compound	band gap (measured) [eV]
CdSe (film, electrodeposited n-type film, photocurrent spectroscopy)	1.8
SiC (R3m, 33R, exciton energy gap, at 4.2 or 6 K)	3.01
BiOI (approximate)	1.8
GaP (p-type)	2.26
InSb (F-43m, zincblende, direct, extrapolated to 0 K, 0 K)	0.23
GaN (F-43m, zincblende)	3.1
SrTiO3 (approximate value)	3.2
TiO2 (I41/amd, anatase, indirect, bulk)	3.2
Si (film, electrodeposited layer up to 5 nm thick, uncertainty 0.2 eV, in situ tunnelling spectroscopy)	1.0
GaN (direct, 0 K)	3.5
KCaF3	10.86
K2La2Ti3O10	3.5
InSb (approximate, 298 K)	0.17
KLaGeS4 (monoclinic)	3.4
AgGaTe2 (I-42d, chalcopyrite)	1.35
CdGeAs2 (chalcopyrite, p-type, optical band edge, photoresponse, 10 K)	0.58
AgGaTe2 (I-42d, chalcopyrite, 300 K)	1.32
SiO2 (quartz, approximate)	9.0
BaSi2	1.3
ZnO (P63mc, wurtzite, approximate value)	3.5
BaO (cubic, 300 K)	3.8
MnSi1.73 (p-type degenerate, approximate, possibly affected by impurities, resistivity vs temperature)	0.7
In5.00Sn6.13Pb1.87Sb10.12Bi2.88Se35 (monoclinic)	0.62
CuCl (direct, 298 K)	3.35
Sb2Se3 (Pnma, orthorhombic)	1.2
SmB66 (electrical conductivity)	0.8
TiO2 (Pbca, brookite)	3.2
Al0.20Ga0.80As (direct)	1.66
AlN	6.28
Si (approximate value, 300 K)	1.14
SiC (F-43m, beta (3C), exciton energy gap, 4.2 K)	2.39
Eu3In2P4 (approximate, from Eg/2kT fit over 130-300 K, resistivity vs temperature)	0.5